According to lab measurements, Fe3O4 (cubic, 298 K) has a density of 5.17 g/cm³. According to lab measurements, Ba3(B3O6)2 (R3, hexagonal) has a density of 3.838 g/cm³. In the laboratory, Pt0.949Ir0.051 (composition converted from weight percent) shows a density of 21.49 g/cm³. According to lab measurements, Nb25Mo25Ta25W25 (bcc) has a density of 13.7 g/cm³.